Measured properties

Rb2S (298 K) | measured | cohesive energy 192 kcal/mol
B (enthalpy of atomization at 300 K, 300 K) | measured | cohesive energy 130 kcal/mol
Hg (solid, heat of sublimation at 0 K, 0 K) | measured | cohesive energy 15 kcal/mol
Re (heat of vaporization to atoms) | measured | cohesive energy 189 kcal/mol
Zn (heat of sublimation at 0 K, 0 K) | measured | cohesive energy 31 kcal/mol
Ra | measured | cohesive energy 38 kcal/mol
Pt (face-centered cubic, heat of sublimation) | measured | cohesive energy 135 kcal/mol
Ta (heat of sublimation at 25 C, 298 K) | measured | cohesive energy 185 kcal/mol
RbBr | measured | cohesive energy 139 kcal/mol
Kr (Fm-3m, fcc, extrapolated to 0 K, 0 K) | measured | cohesive energy 2.7 kcal/mol
Ge (atomisation enthalpy at 300 K, 300 K) | measured | cohesive energy 90 kcal/mol
Ni (sublimation enthalpy at room temperature, 298 K) | measured | cohesive energy 108 kcal/mol
GdS | measured | cohesive energy 266 kcal/mol
Yb (fcc, heat of sublimation) | measured | cohesive energy 40 kcal/mol
Ga (heat of atomization at 25 C, 298 K) | measured | cohesive energy 65 kcal/mol
Nd (enthalpy of atomization at 300 K, 300 K) | measured | cohesive energy 76 kcal/mol
C (diamond) | measured | cohesive energy 171 kcal/mol
Cu | measured | cohesive energy 81 kcal/mol
Na2O (experimental atomization energy per formula unit) | measured | cohesive energy 210 kcal/mol
Ru (standard enthalpy of formation of gaseous atoms) | measured | cohesive energy 144 kcal/mol
Fe (enthalpy of formation of the gaseous atom at 25 C, 298 K) | measured | cohesive energy 100 kcal/mol
Rb (heat of sublimation, 298 K) | measured | cohesive energy 20 kcal/mol
Li (sublimation enthalpy at 298 K, 298 K) | measured | cohesive energy 38 kcal/mol
Cd (P63/mmc, A3, heat of sublimation at 298 K, 298 K) | measured | cohesive energy 27 kcal/mol